Laboratory data

Ba(OH)2 (monoclinic) was studied experimentally, and its monoclinic angle β equals 95.82 °.
As measured, Ca2Mg5Si8O22(OH)2 (tremolite) is found to have a monoclinic angle β of 105 °.
Cu4O(SeO3)3 (monoclinic) was studied experimentally, and its monoclinic angle β equals 90.49 °.
As measured, K2CaU6O20(H2O)9 (rameauite) is found to have a monoclinic angle β of 121.02 °.
KCuCl3 (monoclinic) was studied experimentally, and its monoclinic angle β equals 97.33 °.
CsYbP2O7 was studied experimentally, and its monoclinic angle β equals 104.23 °.
As measured, NaCa2Fe5Si7AlO22(OH)2 (ferroedenite) is found to have a monoclinic angle β of 105.5 °.
As measured, Pb5S2I6 (monoclinic) is found to have a monoclinic angle β of 98.7 °.
As measured, (Sb7Se8Br2)(Sb13Se16Br2)(AlBr4)8 (monoclinic) is found to have a monoclinic angle β of 101.68 °.
Pb2O3 (monoclinic) was studied experimentally, and its monoclinic angle β equals 124.48 °.
As measured, SrMgP2O7 (form I, alpha-Ca2P2O7 type) is found to have a monoclinic angle β of 90.6 °.
As measured, Ca3.7K0.13Na1.3Al8.9Si27.1O72(H2O)24.8 (heulandite, natural sample) is found to have a monoclinic angle β of 116.93 °.
As measured, ZnAs2O4 (leiteite) is found to have a monoclinic angle β of 91 °.
Au2P3 was studied experimentally, and its monoclinic angle β equals 108.4 °.
As measured, Cu(PO3)2 is found to have a monoclinic angle β of 109.69 °.
Dy2(SO4)3(H2O)8 was studied experimentally, and its monoclinic angle β equals 102.06 °.